Lithium phosphate has a band gap of 8.0 eV. With a band gap of 0.76 eV, Ag6Ge10P12 is a semiconductor.